Laboratory data

In the laboratory, LiTaO3 (at 3391.3 nm, r13, clamped, 298 K) shows a Pockels coefficient of 4.4 pm/V.

According to lab measurements, Ba(NO2)2(H2O) (at 633 nm, r51, unclamped) has a Pockels coefficient of -0.41 pm/V.

According to lab measurements, KH2PO4 (at 633 nm, r41, low frequency 10 kHz, 293 K) has a Pockels coefficient of 8.6 pm/V.

According to lab measurements, HgS (at 633 nm, trigonal, class 32, r11, clamped) has a Pockels coefficient of 3.1 pm/V.

In the laboratory, ZnSe (at 548 nm, r41, unclamped) shows a Pockels coefficient of 2 pm/V.

In the laboratory, LiNbO3 (at 633 nm, r222 (r22), unclamped, congruent, doped with 1.7 mol% In, 298 K) shows a Pockels coefficient of 4.6 pm/V.

In the laboratory, SiO2 (α-quartz, r25 (r231), unclamped, 298 K) shows a Pockels coefficient of -0.23 pm/V.

According to lab measurements, LiNbO3 (r42, unclamped) has a Pockels coefficient of 32.8 pm/V.